Laboratory data

- Cd(OH)2 (298 K): formation enthalpy (measured) -571.6 kJ/mol
- AuCl3 (298 K): formation enthalpy (measured) -118 kJ/mol
- Ag2Se (α (naumannite)): formation enthalpy (measured) -42.73 kJ/mol
- EuF3(H2O) (298 K): formation enthalpy (measured) -1874 kJ/mol
- SiC (β, fcc, 298 K): formation enthalpy (measured) -73.3 kJ/mol
- CuSO4(H2O)5 (298 K): formation enthalpy (measured) -2277 kJ/mol
- KHF2 (tetragonal, 298 K): formation enthalpy (measured) -930.9 kJ/mol
- Cu3Sn (ε, 298 K): formation enthalpy (measured) -33 kJ/mol
- PbF2 (PbCl2 type): formation enthalpy (measured) -666 kJ/mol
- Pd2Si: formation enthalpy (measured) -240.2 kJ/mol
- GaS (298 K): formation enthalpy (measured) -194.1 kJ/mol
- GeO (298 K): formation enthalpy (measured) -254.98 kJ/mol
- MgO (periclase, 298 K): formation enthalpy (measured) -601.7 kJ/mol
- CaMgSi2O6 (C2/c, diopside, 298.15 K): formation enthalpy (measured) -3211 kJ/mol
- MnAl2O4 (298 K): formation enthalpy (measured) -2104.6 kJ/mol
- Na2B4O7 (amorphous): formation enthalpy (measured) -3257 kJ/mol
- Zn3P2 (298 K): formation enthalpy (measured) -165.3 kJ/mol
- YbF3: formation enthalpy (measured) -1655 kJ/mol
- ThC2 (298 K): formation enthalpy (measured) -117.2 kJ/mol
- Ag2Se (orthorhombic, 298 K): formation enthalpy (measured) -44 kJ/mol
- HgSe: formation enthalpy (measured) -43.3 kJ/mol
- BeO (298 K): formation enthalpy (measured) -599 kJ/mol
- VI2 (CdI2 type): formation enthalpy (measured) -264 kJ/mol
- MnS (amorphous, pink precipitate, 298 K): formation enthalpy (measured) -213.8 kJ/mol
- CeNi (Cmcm, CrB type): formation enthalpy (measured) -60.6 kJ/mol
- ThRh5 (298 K): formation enthalpy (measured) -316.7 kJ/mol
- CuO: formation enthalpy (measured) -155.25 kJ/mol
- Al2Si2O5(OH)4 (kaolinite, 298 K): formation enthalpy (measured) -4122.2 kJ/mol
- Al(OH)3 (monoclinic, 298 K): formation enthalpy (measured) -1287.4 kJ/mol
- HfI4 (298.15 K): formation enthalpy (measured) -493.7 kJ/mol
- SiC (marked uncertain, 298 K): formation enthalpy (measured) -65.3 kJ/mol
- NiF2 (298 K): formation enthalpy (measured) -667.3 kJ/mol